Laboratory data

Experiment gives BaTiO3 (ceramic, tetragonal, fine-grained, grain size about 0.8 um) a static permittivity of 4500.